[lab-measured] Al0.23Ga0.77N (film, direct, extrapolated from squared intensity onset, EELS): band gap = 3.67 eV
[lab-measured] HgGaInS4 (hexagonal): band gap = 2.3 eV
[lab-measured] CdS (direct, low temperature): band gap = 2.58 eV
[lab-measured] PbSe (Fm-3m, rock-salt, direct, thermal gap, 300 K): band gap = 0.26 eV
[lab-measured] BN (hexagonal, approximate, rounded value): band gap = 6.0 eV
[lab-measured] CdGa2S4 (I-4, photoconductivity response): band gap = 3.54 eV
[lab-measured] GaN (direct, 300 K): band gap = 3.4 eV
[lab-measured] AgCl (indirect): band gap = 3.25 eV
[lab-measured] AlSb (F-43m, zincblende, 298 K): band gap = 1.74 eV
[lab-measured] CsI (approximate, undoped): band gap = 6.0 eV
[lab-measured] HfSiO4 (amorphous): band gap = 6.0 eV
[lab-measured] HfO2: band gap = 6.07 eV